Experimental results

Experiment gives K2SnCl6 (cubic) a density of 2.71 g/cm³.

Experiment gives BaThO3 a density of 7.66 g/cm³.

Experiments find that CsMnCl3(H2O)2 (Pcca, 293 K) has a density of 2.84 g/cm³.

Experiment gives RbTaGeS5 (triclinic, calculated from X-ray cell) a density of 4.149 g/cm³.

Experiment gives Na3AlF6 (cryolite, monoclinic, 298 K) a density of 2.97 g/cm³.

Experiments find that AlAsO4(H2O)2 (mansfieldite) has a density of 3.031 g/cm³.

Experiment gives EuSi2 a density of 5.5 g/cm³.

Experiments find that Fe(IO3)3 (293 K) has a density of 4.8 g/cm³.

Experiment gives Al2O3 (R-3c, corundum, 99.2% pure, fused hollow spheres) a density of 3.94 g/cm³.

Experiment gives Be3N2 (β, hexagonal, theoretical density) a density of 2.71 g/cm³.

Experiments find that La3Co0.5SnS7 (hexagonal, calculated from lattice parameters) has a density of 4.782 g/cm³.

Experiment gives SiC (fiber) a density of 3.2 g/cm³.

Experiment gives CaAl2Si2O7(OH)2(H2O) (lawsonite, 298 K) a density of 3.101 g/cm³.

Experiment gives Cu (polycrystal, annealed, 99.9% plus purity) a density of 8.91 g/cm³.

Experiments find that LiCoO2 has a density of 5.03 g/cm³.

Experiments find that KMg(SO4)Cl(H2O)3 (kainite) has a density of 2.13 g/cm³.

Experiments find that P3N3Cl5Br (293 K) has a density of 2.27 g/cm³.

Experiments find that Na2ZrSi3O9(H2O)3 (R32, hilairite, measured specific gravity) has a density of 2.72 g/cm³.

Experiment gives ThSi2 (I41/amd, Cc (tetragonal, α), calculated from lattice constants) a density of 7.79 g/cm³.

Experiments find that Pt has a density of 21.516 g/cm³.

Experiment gives LiF (298 K) a density of 2.635 g/cm³.

Experiment gives Mn3B4 a density of 5.983 g/cm³.

Experiments find that LiZnVO4 (Fd-3m, spinel, high-pressure spinel form) has a density of 4.34 g/cm³.

Experiment gives YB12 (Fm-3m, powder, UB12 type, X-ray density) a density of 3.444 g/cm³.

Experiments find that Tb (293 K) has a density of 8.228 g/cm³.

Experiments find that Mn1.65Fe1.305Mg0.006Ca0.039Al2Si3O12 (Ia-3d, garnet) has a density of 4.247 g/cm³.

Experiments find that Si3N4 (whisker, α or β not distinguished) has a density of 3.18 g/cm³.

Experiment gives CdTe (300 K) a density of 6 g/cm³.

Experiments find that Cu (wire) has a density of 8.93 g/cm³.

Experiments find that YAlO3 (perovskite, Ce-doped) has a density of 5.35 g/cm³.

Experiments find that Al2O3 (whisker, from specific gravity) has a density of 3.9 g/cm³.

Experiments find that Mn3Al2(SiO4)3 (spessartine garnet) has a density of 4.15 g/cm³.